Reported measurements

compound, source, pressure derivative of the bulk modulus
CsCl, measured, 5.5
"AgI (P63mc, B4 wurtzite, approximate value, 395 K)", measured, -2
Fe, measured, 5.8
WS2, measured, 9
"Fe (Im-3m, α (bcc), 300 K)", measured, 5.29
"SnO2 (adiabatic, 298 K)", measured, 5.13
Mg48Si34O85(OH)62 (antigorite), measured, 6.14
"ZnAl2O4 (Fd-3m, powder, spinel, isothermal, third-order Birch-Murnaghan fit, 298 K)", measured, 4.9
"FeH (γ, third-order Birch-Murnaghan fit to 12-54 GPa decompression data, extrapolated to zero pressure, 300 K)", measured, 11.7
"Al (isothermal modulus, 83 K)", measured, 4.813
AgBr (bromyrite), measured, 5.9
"Mg0.8Fe0.2O (magnesiowüstite, adiabatic)", measured, 4
BN (cubic), measured, 4.1
"AgCl0.391Br0.609 (Fm-3m, rock salt, adiabatic modulus, 298 K)", measured, 6.74
"W (Im-3m, bcc, fit to room-temperature isotherm, 300 K)", measured, 4.05
Zn, measured, 6.1
"MgSiO3 (Pnma, bridgmanite)", measured, 3.7
"SrTiO3 (perovskite, adiabatic)", measured, 5.74
"Mg (P63/mmc, polycrystal, hcp)", measured, 3.9
Zr, measured, 4.08
Na (298 K), measured, 3.7
"MgO (periclase, isothermal, 300 K)", measured, 4.1
C (diamond), measured, 3.8
Au (isothermal), measured, 6.5